Experimental results

[lab-measured] BaFeF4 (BaMnF4 type, for Fe, 4.2 K): hyperfine field = 174 kOe
[lab-measured] SmFeO3 (orthoferrite, extrapolated to 0 K, for Fe): hyperfine field = 552 kOe
[lab-measured] Ni3Mn (fcc, atomically disordered, for Mn, 0 K): hyperfine field = 258.7 kOe
[lab-measured] GdMn2 (for Gd, 4.2 K): hyperfine field = 101 kOe
[lab-measured] MnP (lower-frequency line of two, for Mn, 82 K): hyperfine field = 110.8 kOe
[lab-measured] EuFeO3 (at dilute 119Sn dopant on Fe site with six Fe neighbours, Sn-doped sample, for Sn): hyperfine field = 196 kOe
[lab-measured] HoFe2H2 (powder, Fe site with 4 H nearest neighbours, for Fe): hyperfine field = 160 kOe
[lab-measured] Eu0.8Gd0.2FeO3 (for Fe, 298 K): hyperfine field = 503.9 kOe